Experimental results

composition	static permittivity (experimental)
SiO2 (quartz, in the basal plane, 298 K)	4.55
BeO (ceramic)	6.8
K0.5Na0.5NbO3 (film, perovskite, at 10 kHz, polycrystalline sol-gel film on Si/SiO2/TiO2/Pt, tensile stress)	161
SiO2 (alpha quartz, in the basal plane, 293 K)	4.51
Ba0.8Na0.4Nb2O6 (orthorhombic (mm2), along a)	245
Bi12GeO20 (sillenite, 298 K)	40
MgO (ceramic, technical insulator ceramic, not fully dense, 300 K)	8.9
BaMgF4 (eps11, listed in unclamped column, along a)	14.75
SiO2 (quartz, along c, 300 K)	4.3
Gd2O3 (amorphous, film, thick film)	15.3
S (low frequency)	4
AlN (ceramic, at 10 MHz, 98% AlN ceramic)	8.6
Ta2O5 (film, typical value, anodic film)	25
NaCl (at 60 Hz)	5.9
Si (at 1 MHz, undoped, supplied value)	11.9
Al2O3 (ceramic, 99% pure, at 1 MHz, 773 K)	11.1